compound & method & thermal conductivity [W/(m K)] \\
\hline
TiB2 (typical value, 373.2 K) & experiment & 70 \\